Experimental results

[measured] Ca3(VO4)2 (R3c, at 546.07 nm, II, trigonal, in the basal plane, 295 K): refractive index = 1.9016
[measured] Ca3Si6O15(H2O)6 (at 589 nm, okenite, least principal value): refractive index = 1.53
[measured] VO2 (at 630 nm): refractive index = 2.51
[measured] GaAs0.875P0.125 (polycrystal, at 1030 nm, Se- or Te-doped, n~1e18 cm-3, 87 K): refractive index = 3.35
[measured] K8H6(SO4)7 (at 589 nm, misenite, least principal value): refractive index = 1.475
[measured] K2Mg5Fe3Al(SO4)12(H2O)18 (Fd-3c, at 589 nm, magnesiovoltaite, natural, minor Mn, Zn and Na; anomalously anisotropic, uniaxial, along c): refractive index = 1.584
[measured] CdTe (at 413.3 nm): refractive index = 3.37
[measured] CaHAsO4(H2O) (at 589 nm, haidingerite, middle principal value): refractive index = 1.602
[measured] SrTiO3 (at 660 nm): refractive index = 2.374
[measured] K2SO4 (at 589 nm, arcanite, middle principal value, 298 K): refractive index = 1.495
[measured] SiO2 (at 589 nm, dense high-pressure modification, synthesised above 160000 kg/cm2 at 1200-1400 C, greatest principal value): refractive index = 1.826
[measured] Au (at 1000 nm): refractive index = 0.18
[measured] Al (at 600 nm): refractive index = 1.2
[measured] SiO2 (amorphous, film, at 633 nm, ion-beam sputtered, lowest value versus oxygen flow): refractive index = 1.475
[measured] TeO2 (long-wavelength limit, in the basal plane): refractive index = 2.18
[measured] InSb (at 400 nm): refractive index = 3.419
[measured] Cu2(OH)AsO4 (P212121, at 589 nm, olivenite, least principal value): refractive index = 1.772
[measured] LaF3 (at 1064 nm, in the basal plane): refractive index = 1.6
[measured] As40S60 (amorphous, film, at 632.8 nm, after halogen lamp exposure): refractive index = 2.531
[measured] Au (at 200 nm, 298 K): refractive index = 1.42
[measured] FeWO4 (at 589 nm, ferberite, least principal value): refractive index = 2.255
[measured] Na2CaPO4F (at 589 nm, nacaphite, least principal value): refractive index = 1.508
[measured] ZnS (F-43m, at 500 nm, β, 298 K): refractive index = 2.4208
[measured] TiO2 (film, at 800 nm, substrate at 400 C): refractive index = 2.44
[measured] Na4CeTiPSi7O22(H2O)5 (at 589 nm, laplandite, greatest principal value): refractive index = 1.585
[measured] Dy2O3 (film, at 550 nm, substrate at 350 C): refractive index = 1.91
[measured] HgCl2 (at 589 nm, greatest principal value, 298 K): refractive index = 1.965
[measured] KAlSi3O8 (at 589 nm, microcline, triclinic, middle principal value): refractive index = 1.5238
[measured] TiO2 (P42/mnm, at 623 nm, rutile, along c): refractive index = 2.8712
[measured] BaAl2Si3O10(H2O)4 (at 535 nm, edingtonite, middle principal value): refractive index = 1.5522
[measured] BaTiO3 (at 1064 nm, tetragonal, along c, 298 K): refractive index = 2.298
[measured] PbAl2(CO3)2(OH)4(H2O) (Pnma, at 589 nm, dundasite, greatest principal value): refractive index = 1.742